Measured properties

| composition | density [g/cm³], measured |
|---|---|
| CaAl2(Al2Si2O10)(OH)2 (C2/c, margarite, specific gravity) | 3.1 |
| NH4Cl (solid, cubic, 170 K) | 1.571 |
| Ga2Te3 (413 K) | 5.472 |
| Fe(PO4)(H2O)2 (strengite, 298 K) | 2.9 |